## Cu0.7Zn0.3 (brass, 70% Cu 30% Zn)
Experimental results
Poisson's ratio: 0.37

## Y2O3
Experimental results
Poisson's ratio: 0.3

## Si (transverse strain along [0-11], (100) wafer, along [011])
Experimental results
Poisson's ratio: 0.064

## TiC (Fm-3m, rock salt, from stiffness constants, along [100])
Experimental results
Poisson's ratio: 0.18

## Ru
Experimental results
Poisson's ratio: 0.251

## Cu12Sb4S13 (tetrahedrite, synthetic)
Experimental results
Poisson's ratio: 0.34

## Sr60Mg18Zn22 (amorphous)
Experimental results
Poisson's ratio: 0.276

## Cu (300 K)
Experimental results
Poisson's ratio: 0.339

## Pt (Fm-3m)
Experimental results
Poisson's ratio: 0.377

## TlCdF3 (Pm-3m, perovskite (cubic), Hill average from single-crystal constants, 298 K)
Experimental results
Poisson's ratio: 0.333

## Fe (soft, 293 K)
Experimental results
Poisson's ratio: 0.293

## Sb (rhombohedral)
Experimental results
Poisson's ratio: 0.31

## Nb4AlC3 (413 MAX phase, perpendicular to basal planes, along c)
Experimental results
Poisson's ratio: 0.15

## ZnS (polycrystal, CVD, standard grade)
Experimental results
Poisson's ratio: 0.29

## Cu0.71Zn0.29 (70-30 brass by weight, 298 K)
Experimental results
Poisson's ratio: 0.331

## Ga2O3 (C2/m, β)
Experimental results
Poisson's ratio: 0.295

## MgAl2O4 (isotropic, derived from measured elastic moduli, 300 K)
Experimental results
Poisson's ratio: 0.28

## Ni
Experimental results
Poisson's ratio: 0.304

## Al (polycrystal, Hill average of single-crystal elastic constants, 77.2 K)
Experimental results
Poisson's ratio: 0.353

## Ca5(PO4)3OH (hydroxyapatite, mineral or synthetic, approximate)
Experimental results
Poisson's ratio: 0.27

## Pd (Fm-3m, fcc, annealed, 298 K)
Experimental results
Poisson's ratio: 0.394

## Pb (Fm-3m, fcc)
Experimental results
Poisson's ratio: 0.45

## NaCl (halite, isotropic polycrystalline average)
Experimental results
Poisson's ratio: 0.25

## Cu6Sn5 (296 K)
Experimental results
Poisson's ratio: 0.31

## TiN (FCC)
Experimental results
Poisson's ratio: 0.19

## Mg65Cu25Tb10 (amorphous)
Experimental results
Poisson's ratio: 0.309

## Ge (isotropic aggregate from single-crystal elastic constants)
Experimental results
Poisson's ratio: 0.207

## Eu3Fe5O12 (garnet, Hill average of single-crystal stiffnesses, 298 K)
Experimental results
Poisson's ratio: 0.293

## Al70Pd24Mn6 (icosahedral quasicrystal, 298 K)
Experimental results
Poisson's ratio: 0.254

## Ce
Experimental results
Poisson's ratio: 0.23

## Sn (isotropic solid, 293 K)
Experimental results
Poisson's ratio: 0.33

## Yb2O3 (Ia-3, polycrystal, Mn2O3 type, 298 K)
Experimental results
Poisson's ratio: 0.284